Experimental results

compound	Debye temperature (experimental) [K]
ZrC (per gram-atom of alloy, elastic)	700
KF (from measurements near half the Debye temperature)	335
K (low-temperature limit, from T^3 specific heat, calorimetric)	91
TlAl(SO4)2(H2O)12 (counted per ion, not per atom, elastic)	124
LiCl (Fm-3m, NaCl type, diffraction, 298 K)	387
NaBr (Fm-3m, NaCl structure, near 0 K, elastic, 0 K)	224
Rb (from data between one third of the Debye temperature and the Debye temperature, resistivity)	55
Bi (calorimetric, 298 K)	111
Cd (from low-temperature heat capacity, calorimetric)	209
Yb (limiting value at 0 K; ultrasonic or calorimetric, not stated which)	118.1
Pd81Si19 (amorphous)	246.3
Au (chosen to fit specific heat at 100-300 K, calorimetric, 100 to 300 K)	180
Zn (fitted to heat capacity curve, calorimetric)	235
Al (Fm-3m, fcc, low-temperature value, electronic part subtracted, calorimetric)	423
(ZrO2)0.88(Y2O3)0.12 (Fm-3m, fluorite, Hill average from single-crystal constants, elastic, 298 K)	551.9
KCl (mostly from low-temperature calorimetry)	230
Mn (Debye fit near T = 0.3 theta, calorimetric)	420
Mn (fit at T near theta/2, calorimetric)	420
Sb2Se3 (80 K)	240
RbCl (from low-temperature T^3 dependence, calorimetric)	165
C (Fd-3m, diamond, approximate, temperature dependent)	2000
Mg (calorimetric)	405
As (mostly from low-temperature calorimetry)	282
NaCl (0 K)	321
CdS (low-temperature limit, T = 0, elastic)	215
Nb0.203Mo0.282Ru0.336Rh0.076Pd0.103 (hcp)	324
CdTe (F-43m, zinc blende, diffraction, 298 K)	124
Au (from Debye-type fit to thermal expansion)	180
Sr (for T near half the Debye temperature, calorimetric)	170
As (fit where Cv is about half the Dulong-Petit value, calorimetric)	285
Cu2GeS3 (high-temperature phase)	254
Ta (elastic)	257